Experimental results

As measured, Sb2Te3 (R-3m, at 580 nm, tellurantimony, R1, polished section, natural mineral) is found to have a reflectance of 65 %.
As measured, NiTe2 (melonite, in air, upper value of bireflectance) is found to have a reflectance of 60.6 %.
Ag (at 589 nm, computed from measured optical constants) was studied experimentally, and its reflectance equals 95 %.
As measured, FeCO3 (at 22000 nm, siderite, natural crystal, in the basal plane) is found to have a reflectance of 5.5 %.
As measured, Pt (at 10600 nm) is found to have a reflectance of 97 %.
As measured, W (film, at 500 nm, evaporated film, 298 K) is found to have a reflectance of 49 %.
As measured, K2Cu3FeS4 (at 580 nm, murunskite, tetragonal) is found to have a reflectance of 21 %.
Rh (film, at 1500 nm, freshly evaporated) was studied experimentally, and its reflectance equals 87.7 %.
MoS2 (P63/mmc, at 4000 nm, 2H, natural crystal, E perpendicular to c, in the basal plane, 298 K) was studied experimentally, and its reflectance equals 34.9 %.
As measured, Te (at 2000 nm) is found to have a reflectance of 52 %.
As measured, CuAgSe (at 580 nm, eucairite, R1, polished section) is found to have a reflectance of 36.3 %.
Sb2S3 (at 650 nm, stibnite, greatest principal value) was studied experimentally, and its reflectance equals 41.3 %.
Cu (at 589 nm, native copper) was studied experimentally, and its reflectance equals 87 %.
CaFe3Si2O8(OH) (at 580 nm, ilvaite, R1, minimum for polarised light) was studied experimentally, and its reflectance equals 6.3 %.
SiC ((0001) face, at 620 nm, in air, basal plate) was studied experimentally, and its reflectance equals 20 %.
As measured, Pd5Sb2 (at 660 nm, stibiopalladinite, hexagonal, polished section, in air) is found to have a reflectance of 57.8 %.
CoAsS (Pca21, at 700 nm, cobaltite) was studied experimentally, and its reflectance equals 55.3 %.
Zn (at 12030 nm, cast) was studied experimentally, and its reflectance equals 98.3 %.
Al (film, at 400 nm, freshly evaporated opaque coating) was studied experimentally, and its reflectance equals 89 %.
Pt2FeNi (at 640 nm, tetragonal) was studied experimentally, and its reflectance equals 60.9 %.
As measured, Pb3Bi2S6 (at 405 nm, xilingolite, R2, higher of two polarised values) is found to have a reflectance of 46.6 %.
As measured, Rh (at 546 nm) is found to have a reflectance of 77.1 %.
As measured, Ni9BiTeS8 (P4/mmm, at 650 nm, tellurohauchecornite, R2, higher value of anisotropic polished section) is found to have a reflectance of 51.9 %.
Ag (at 1060 nm, mainly polished surfaces, 298 K) was studied experimentally, and its reflectance equals 99 %.
As measured, ZnO (zincite, white light, natural mineral, mean value) is found to have a reflectance of 11.2 %.
As measured, CuS (covellite, in air, in the basal plane) is found to have a reflectance of 7.2 %.
AsSbS3 (P21/c, at 640 nm, getchellite, R2, higher of two polarisations) was studied experimentally, and its reflectance equals 27 %.
Cu5FeS4 (at 370 nm, bornite, mean over measurements, unpolarised, polished ore) was studied experimentally, and its reflectance equals 22.2 %.
As measured, Si (at 248 nm) is found to have a reflectance of 66 %.
As measured, Sb2Te3 (R-3m, at 640 nm, tellurantimony, R1, polished section, natural mineral) is found to have a reflectance of 65.4 %.
Pt (at 589 nm, bulk metal surface in vacuum) was studied experimentally, and its reflectance equals 70 %.
As measured, W (film, at 250 nm, evaporated film, 298 K) is found to have a reflectance of 51 %.